Measured properties

- NaBiO3: band gap (measured) 2.6 eV
- Cu2MnGeS4: band gap (measured) 1.9 eV
- InAs0.09Sb0.91 (polycrystal, n-type, extrapolated to 0 K, electrical measurements, 0 K): band gap (measured) 0.2 eV
- GaAs (direct, n-type, electroreflectance, 298 K): band gap (measured) 1.42 eV